| Material | Band gap (eV) |
|---|---|
| CuCrO2 | 3.2 |
| CuInS2 | 1.53 |